Reported measurements

Task: give the experimental result for Al6(AsO4)3(OH)9(H2O)16 (bettertonite).
Answer: monoclinic angle β 94.22 °

Task: give the experimental result for TlSmTe2 (monoclinic).
Answer: monoclinic angle β 111 °

Task: give the experimental result for Mn5(VO4)2(OH)4 (reppiaite).
Answer: monoclinic angle β 98.45 °

Task: give the experimental result for WO2 (monoclinic).
Answer: monoclinic angle β 118.9 °

Task: give the experimental result for NaCaMn3(AsO4)3 (arseniopleite, alluaudite type, cell transformed to C2/c setting).
Answer: monoclinic angle β 114 °

Task: give the experimental result for OsAsSe (arsenopyrite type, 298 K).
Answer: monoclinic angle β 112.5 °

Q: What monoclinic angle β has been measured for Lu2Cl3 (Gd2Cl3 type, possibly impurity stabilised)?
A: 117.89 °.

Q: What monoclinic angle β has been measured for CaMg(SiO3)2 (diopside, given as the acute angle)?
A: 74.2 °.

Task: give the experimental result for (CdSO4)3(H2O)8.
Answer: monoclinic angle β 97.36 °

Q: What monoclinic angle β has been measured for KCaSi4O9(OH)(H2O)3 (shlykovite)?
A: 94.6 °.

Task: give the experimental result for Eu2GeS4 (monoclinic).
Answer: monoclinic angle β 108.1 °

Task: give the experimental result for Na1.84Ca0.20Fe1Mg2.38Al1.66Ti0.06Si7.92O22(OH)2 (glaucophane).
Answer: monoclinic angle β 103.67 °

Task: give the experimental result for Na2SnS3 (α (low-temperature), monoclinic).
Answer: monoclinic angle β 99.47 °

Task: give the experimental result for Cs(VO)Al(PO4)2(H2O).
Answer: monoclinic angle β 105.98 °

Task: give the experimental result for (NH4)4P2O7(H2O)1 (monoclinic).
Answer: monoclinic angle β 104 °

Q: What monoclinic angle β has been measured for Li4SiO4 (ceramic, biphasic sample with nominal 10 mol% Li2TiO3)?
A: 99.034 °.